Experimental results

formula, source, cohesive energy [eV per atom]
"BaO (atomization enthalpy at 298 K, from measured heats, 298 K)", lab-measured, 5.12